Table 5. Bandgap of some solids
Material	E_g (eV)
UB2C	0
TaB	0